Values from experiment

In the laboratory, Os (low temperature limit) shows a Debye temperature of 500 K.

According to lab measurements, Ta (fitted from about one third of Debye temperature up to it, resistivity) has a Debye temperature of 228 K.

According to lab measurements, Ta (bcc, calorimetric, 298 K) has a Debye temperature of 225 K.

According to lab measurements, ZnTe (cubic) has a Debye temperature of 204.5 K.

According to lab measurements, LaPt3Si (low-temperature fit, calorimetric) has a Debye temperature of 255 K.

According to lab measurements, Li (from Cv at this temperature, calorimetric, 70 K) has a Debye temperature of 384 K.

In the laboratory, HgTe (limit T to 0 K, elastic) shows a Debye temperature of 142.8 K.

In the laboratory, Th (high-temperature harmonic value, from entropy corrected to fixed volume, calorimetric) shows a Debye temperature of 153 K.

In the laboratory, Cu (diffraction) shows a Debye temperature of 310 K.

According to lab measurements, ZnTe (300 K) has a Debye temperature of 260 K.

In the laboratory, Co3O4 (diffraction, 298 K) shows a Debye temperature of 525 K.

According to lab measurements, Re (at T about half the Debye temperature, calorimetric) has a Debye temperature of 300 K.

In the laboratory, Hg (solid, 18.7 to 231.8 K) shows a Debye temperature of 96 K.

In the laboratory, HgTe (F-43m, zincblende, low-temperature limit, calorimetric) shows a Debye temperature of 148 K.

In the laboratory, Co (calorimetric, 0 to 4.5 K) shows a Debye temperature of 443 K.

According to lab measurements, SrF2 (approximate high-temperature limit, calorimetric) has a Debye temperature of 418 K.

According to lab measurements, Au (fcc, calorimetric, 0 K) has a Debye temperature of 165 K.

According to lab measurements, Ag (Fm-3m, fcc, low-temperature limit (T to 0 K), calorimetric) has a Debye temperature of 226 K.

According to lab measurements, Zr3Rh (amorphous, calorimetric) has a Debye temperature of 191 K.

In the laboratory, K (low temperature limit) shows a Debye temperature of 91 K.

According to lab measurements, ThNi4.5Al0.5 (polycrystal, Haucke compound, calorimetric) has a Debye temperature of 359.2 K.

According to lab measurements, NbC0.965 (300 K) has a Debye temperature of 748 K.

In the laboratory, Li2Pt3B (calorimetric) shows a Debye temperature of 240 K.

According to lab measurements, CaVO3 has a Debye temperature of 368 K.

According to lab measurements, C24NO3(HNO3)2 (deuterated (DNO3), from in-plane resistivity, approximate Bloch-Gruneisen behaviour, in the basal plane, resistivity) has a Debye temperature of 168 K.

In the laboratory, Ba8Au5.43Si40.57 (type-I clathrate, calorimetric) shows a Debye temperature of 390 K.

In the laboratory, C (P63/mmc, graphite, low-temperature limit, calorimetric) shows a Debye temperature of 413 K.

According to lab measurements, Mg2SiO4 (Pnma, forsterite, approximate value) has a Debye temperature of 760 K.

In the laboratory, Mg1.8Fe0.2SiO4 (Pnma, olivine, elastic, 600 K) shows a Debye temperature of 713 K.

According to lab measurements, FeSe2 (low-temperature limit, near 0 K, calorimetric) has a Debye temperature of 366 K.

According to lab measurements, Mg has a Debye temperature of 330 K.

According to lab measurements, KCl (calorimetric) has a Debye temperature of 235.1 K.